Measured properties

In the laboratory, Nb (Im-3m, polycrystal, bcc, as-deposited CVD at 1150 C, 298 K) shows a density of 8.6 g/cm³.
According to lab measurements, Ba4Ge2SnS8Br2 (orthorhombic, calculated from X-ray cell) has a density of 4.2 g/cm³.
In the laboratory, TiO2 (Pbca, brookite, 298 K) shows a density of 4.1 g/cm³.
In the laboratory, Eu (cubic) shows a density of 5.2 g/cm³.
In the laboratory, KPrSiS4 (monoclinic, X-ray density) shows a density of 3.2 g/cm³.
In the laboratory, CaMgSi2O6 (diopside, typical value for natural mineral) shows a density of 3.3 g/cm³.
In the laboratory, HgTe (coloradoite, cubic, 298 K) shows a density of 8.1 g/cm³.
In the laboratory, SiO2 (amorphous, film, grown by dry O2 thermal oxidation) shows a density of 2.2 g/cm³.
In the laboratory, PuB2 (hexagonal, theoretical density) shows a density of 13 g/cm³.
In the laboratory, Ce3Si2 shows a density of 6 g/cm³.
According to lab measurements, KI has a density of 3.1 g/cm³.
According to lab measurements, AgGaGe5Se12 (orthorhombic) has a density of 4.7 g/cm³.
According to lab measurements, Ca5(PO4)3(OH) (ceramic, hydroxyapatite, bulk density, spark plasma sintered, 298 K) has a density of 3.1 g/cm³.
According to lab measurements, Ce2C3 has a density of 6.9 g/cm³.
According to lab measurements, BaTiSi3O9 (benitoite) has a density of 3.6 g/cm³.
In the laboratory, Al2SiO4F2 (topaz, colourless natural stone) shows a density of 3.6 g/cm³.
According to lab measurements, CaSO4 (Cmcm, anhydrite, from X-ray cell) has a density of 3 g/cm³.
According to lab measurements, V (Im-3m, A2, 293 K) has a density of 6.1 g/cm³.
According to lab measurements, P (Cmce, black) has a density of 2.7 g/cm³.
In the laboratory, Ni15Pt60P25 (amorphous) shows a density of 16 g/cm³.
In the laboratory, MgB2 (theoretical (fully dense) density) shows a density of 2.6 g/cm³.
According to lab measurements, Yb2Fe17 (P63/mmc, Th2Ni17 type, X-ray density) has a density of 8.5 g/cm³.
In the laboratory, Lu2O3 (cubic, 298 K) shows a density of 9.4 g/cm³.
According to lab measurements, CrBr3(H2O)6 ([Cr(H2O)4Br2]Br·2H2O) has a density of 2.5 g/cm³.
In the laboratory, NaPF6(H2O) (292 K) shows a density of 2.4 g/cm³.
In the laboratory, Al6Si2O13 (mullite, approximate value, nominal 3:2 composition) shows a density of 3.2 g/cm³.
According to lab measurements, Yb5Si3 has a density of 8.7 g/cm³.
According to lab measurements, Ca3.2(H0.6Si2O7)(OH) (killalaite, monoclinic) has a density of 2.9 g/cm³.
According to lab measurements, Mn (α, 298 K) has a density of 7.4 g/cm³.
In the laboratory, N2 (solid, solid nitrogen) shows a density of 1 g/cm³.
According to lab measurements, Au (specific gravity of mineral) has a density of 19 g/cm³.
In the laboratory, Sr (fcc, 298 K) shows a density of 2.6 g/cm³.